Task: give the experimental result for MnCO3 (298 K).
Answer: formation enthalpy -894.1 kJ/mol

Q: What formation enthalpy has been measured for HgO (red orthorhombic, 298 K)?
A: -90.83 kJ/mol.

Task: give the experimental result for PbO (litharge, tetragonal, 298 K).
Answer: formation enthalpy -219.3 kJ/mol

Q: What formation enthalpy has been measured for NiSO4(H2O)6 (298 K)?
A: -2688 kJ/mol.

Q: What formation enthalpy has been measured for UTeO5 (schmitterite, 298.15 K)?
A: -1603.7 kJ/mol.

Q: What formation enthalpy has been measured for VO2 (α, 298 K)?
A: -715.5 kJ/mol.

Q: What formation enthalpy has been measured for B2O3 (α (hexagonal))?
A: -1272.8 kJ/mol.

Q: What formation enthalpy has been measured for Cs2SO4 (II, 298 K)?
A: -1420 kJ/mol.

Task: give the experimental result for HPO3 (relative to white phosphorus, 298.15 K).
Answer: formation enthalpy -948.5 kJ/mol

Task: give the experimental result for CeS (298 K).
Answer: formation enthalpy -456.47 kJ/mol

Task: give the experimental result for HgI2 (red, 298.15 K).
Answer: formation enthalpy -105.4 kJ/mol

Q: What formation enthalpy has been measured for CoSO4 (rhomb, 298 K)?
A: -888.3 kJ/mol.

Q: What formation enthalpy has been measured for BaC2 (298.15 K)?
A: -74.9 kJ/mol.

Q: What formation enthalpy has been measured for Sb2O4 (orthorhombic)?
A: -908 kJ/mol.

Q: What formation enthalpy has been measured for Tl2TiCl6?
A: -1330 kJ/mol.

Task: give the experimental result for Ni3Si (298 K).
Answer: formation enthalpy -149.1 kJ/mol